Reported measurements

compound & method & magnetic order \\
\hline
Fe0.20Ni0.80 (cubic) & experiment & ferromagnetic \\
DyOOH (P21/m, monoclinic) & experiment & antiferromagnetic \\